[experimental] TbPO4 (ceramic, microwave frequency): static permittivity = 8.5
[experimental] Ba0.6Sr0.4La4Ti4O15 (ceramic, microwave frequency): static permittivity = 45.7
[experimental] WO3 (P21/c, monoclinic, approximate value, 298 K): static permittivity = 1000
[experimental] LiTaO3 (constant stress, along c): static permittivity = 43
[experimental] CaF2 (Fm-3m, fluorite): static permittivity = 7.1
[experimental] NaF (low temperature): static permittivity = 4.73
[experimental] LiNbO3 (in the basal plane, 300 K): static permittivity = 75
[experimental] SiO2 (amorphous, fused silica, fibre, at 1 MHz): static permittivity = 3.5
[experimental] LiIO3 (hexagonal, point group 6, along c): static permittivity = 6
[experimental] Ba0.85Ca0.15Sn0.15Ti0.85O3 (ceramic): static permittivity = 3000
[experimental] Nd0.5Na0.5TiO3 (ceramic, perovskite, at microwave frequency): static permittivity = 98
[experimental] Ba2NaNb5O15 (constant strain, along a): static permittivity = 222
[experimental] TiO2 (P42/mnm, rutile, substrate, microwave): static permittivity = 100
[experimental] RbH2AsO4 (unclamped, in the basal plane): static permittivity = 41
[experimental] SiO2 (amorphous, fused silica, at 1 MHz, manufacturer's data): static permittivity = 3.8
[experimental] Bi0.425Na0.425Ba0.15Ti0.97Mn0.01Nb0.02O3 (ceramic, poled piezoelectric ceramic): static permittivity = 500